Experimental results

Measurements on MgAl5.2O8.8 (Fd-3m, spinel, adiabatic, isotropic average from single-crystal data, 298 K) yield a Poisson's ratio of 0.26.
By experiment, one obtains for CaAl2Si2O8 (anorthite) a Poisson's ratio of 0.308.
By experiment, one obtains for V (Im-3m, bcc) a Poisson's ratio of 0.365.
By experiment, one obtains for Os a Poisson's ratio of 0.25.
By experiment, one obtains for Si (cube-axis directions, along [100], 296 K) a Poisson's ratio of 0.28.
Measurements on Si3N4 (ceramic, hot pressed) yield a Poisson's ratio of 0.27.
By experiment, one obtains for SiC (ceramic, sintered, dense) a Poisson's ratio of 0.19.
Measurements on LiH (polycrystal, 7Li isotope, Voigt average of single-crystal constants, 298 K) yield a Poisson's ratio of 0.089.
By experiment, one obtains for W (isotropic-solid value) a Poisson's ratio of 0.278.
By experiment, one obtains for TiBe12 (I4/mmm, D2b) a Poisson's ratio of 0.099.
By experiment, one obtains for Si3N4 (ceramic, hot pressed, commercial grade) a Poisson's ratio of 0.27.
By experiment, one obtains for Sr a Poisson's ratio of 0.28.